Experiment gives (NH4)H2PO4 (at 546 nm, r63, unclamped) a Pockels coefficient of 8.56 pm/V. Experiment gives LiTaO3 (rhombohedral, 3m, r51 = r42, clamped) a Pockels coefficient of 20 pm/V.